Values from experiment

Measurements on Co68.6Fe4.5V1.9Si10B15 (amorphous) yield a saturation magnetisation of 0.69 T.

Measurements on Dy (0 K) yield a saturation magnetisation of 3.42 T.

Measurements on BaFe12O19 (film, M-type hexaferrite, PLD film on (0001) sapphire) yield a saturation magnetisation of 0.44 T.

Measurements on Fe2.35Ti0.65O4 (titanomagnetite) yield a saturation magnetisation of 0.138 T.

By experiment, one obtains for Co (low-temperature limit) a saturation magnetisation of 1.817 T.

By experiment, one obtains for Eu2Y1Fe5O12 (Ia-3d, film, garnet, LPE epitaxial film on {100} Sm3Ga5O12) a saturation magnetisation of 0.1558 T.

Measurements on Fe (electromagnetic soft iron, 298 K) yield a saturation magnetisation of 2.15 T.

Measurements on Fe80P13C7 (amorphous) yield a saturation magnetisation of 1.4 T.

By experiment, one obtains for FeCo (bcc, 300 K) a saturation magnetisation of 2.45 T.

By experiment, one obtains for Ni (polycrystal, 10 um grain size) a saturation magnetisation of 0.631 T.

By experiment, one obtains for Y3Ga1.2Fe3.8O12 (garnet, 293 K) a saturation magnetisation of 0.01 T.

Measurements on Ni (408 K) yield a saturation magnetisation of 0.555 T.

By experiment, one obtains for CrO2 (P42/mnm, rutile, in a field of 10 kOe, 298 K) a saturation magnetisation of 0.607 T.

Measurements on FePt (298 K) yield a saturation magnetisation of 1.43 T.

Measurements on Y2.6Sm0.4Fe3.8Ga1.2O12 (film) yield a saturation magnetisation of 0.024 T.

By experiment, one obtains for In0.93Mn0.07As (film, approximate, 9 nm p-type layer on AlSb, 2 K) a saturation magnetisation of 0.04 T.

By experiment, one obtains for Ni (saturation, from moment per atom and density) a saturation magnetisation of 0.64 T.

Measurements on BaFe12O19 (ceramic, sintered magnet grade) yield a saturation magnetisation of 0.45 T.

Measurements on Li0.5Fe2.5O4 (Fd-3m, spinel, 298 K) yield a saturation magnetisation of 0.415 T.

By experiment, one obtains for BaFe12O19 (film, magnetoplumbite, field perpendicular to film, sputtered at 350 W, 550 C substrate, along c) a saturation magnetisation of 0.53312 T.

Measurements on Y1.03Gd1.29Yb0.68Al0.7Fe4.3O12 (Ia-3d, garnet) yield a saturation magnetisation of 0.0175 T.

By experiment, one obtains for Fe23B6 (298 K) a saturation magnetisation of 1.7 T.

By experiment, one obtains for Fe (saturation induction, commercial-purity ingot iron) a saturation magnetisation of 2.16 T.

By experiment, one obtains for (MnO)0.055(MgO)0.5(Fe2O3)0.444 (ceramic, sintered sphere, extrapolated to infinite field, 77 K) a saturation magnetisation of 0.343 T.

By experiment, one obtains for Li0.5Fe2.5O4 (polycrystal, inverse spinel, 298 K) a saturation magnetisation of 0.39 T.

Measurements on NiMnSb (cubic, 298 K) yield a saturation magnetisation of 0.84 T.

Measurements on Co0.8Cr0.2 (P63/mmc, film, hcp, sputtered, perpendicular orientation, typical value) yield a saturation magnetisation of 0.503 T.

Measurements on EuO (extrapolated to 0 K, 0 K) yield a saturation magnetisation of 2.4 T.

Measurements on Mn1.2Fe1.8O4 (88 K) yield a saturation magnetisation of 0.581 T.

By experiment, one obtains for Ba3Cu2Fe24O41 (Z-type hexaferrite, 293 K) a saturation magnetisation of 0.31 T.

Measurements on Ni0.423Fe0.352Co0.225 (magnetically annealed) yield a saturation magnetisation of 1.5 T.

Measurements on MnBi (P63/mmc, NiAs type, 298 K) yield a saturation magnetisation of 0.78 T.